According to lab measurements, Fe2SiO4 (olivine, M1 site, low-temperature region, for Mg, 1273 to 1398 K) has a diffusion prefactor D0 of 7.6e-07 cm²/s.